Values from experiment

As measured, KSb is found to have a density of 3.5 g/cm³.